Experiments find that SiC (F-43m, polycrystal, 3C, 293 K) has a Debye temperature of 1270 K.
Experiment gives Pt (from elastic constants, T to 0 K, elastic) a Debye temperature of 238 K.
Experiments find that Cu (from room-temperature isotropic elastic constants, elastic, 298 K) has a Debye temperature of 332 K.
Experiments find that Nb (Debye fit near T/theta = 0.3, calorimetric) has a Debye temperature of 265 K.
Experiments find that W (Im-3m, bcc, 0 K) has a Debye temperature of 388 K.
Experiments find that Pb (from specific heat near T = half the Debye temperature, calorimetric) has a Debye temperature of 85 K.
Experiment gives V5Si3 (film, from parallel-resistor fit to resistivity curve, resistivity) a Debye temperature of 345 K.
Experiment gives Ti0.7163Cr0.2837 (Im-3m, β (bcc), from VRH-averaged elastic constants, brine quenched, elastic) a Debye temperature of 377 K.
Experiments find that Nb3Ga (Pm-3n, A15, from above Tc) has a Debye temperature of 262 K.
Experiment gives Ge (calorimetric) a Debye temperature of 372 K.
Experiments find that W (Bloch-Grüneisen fit, high-temperature value (theta/3 to theta), resistivity) has a Debye temperature of 333 K.
Experiment gives Cu (from heat capacity near T = half theta, calorimetric) a Debye temperature of 310 K.
Experiment gives Pb (for T near half the Debye temperature, calorimetric) a Debye temperature of 85 K.
Experiment gives Rb (approximate, rounded value) a Debye temperature of 65 K.
Experiment gives Nb2AlC (211 MAX phase, calorimetric) a Debye temperature of 540 K.
Experiment gives Yb (low-temperature limit, from 0.4-4 K heat capacity, calorimetric) a Debye temperature of 118.1 K.
Experiment gives La (Fm-3m, fcc, calorimetric) a Debye temperature of 140 K.
Experiments find that Ta (limit T to 0 K, calorimetric) has a Debye temperature of 245 K.
Experiments find that Zn (298 K) has a Debye temperature of 237 K.
Experiments find that Na8Si46 (Pm-3n, powder, clathrate type-I, diffraction) has a Debye temperature of 570 K.
Experiments find that NaI (Fm-3m, NaCl structure, from elastic constants, elastic) has a Debye temperature of 156.1 K.
Experiment gives H2 (solid, orthohydrogen, calorimetric) a Debye temperature of 105 K.
Experiments find that TiB (traces of TiB2, calorimetric) has a Debye temperature of 662 K.
Experiment gives La (β) a Debye temperature of 139 K.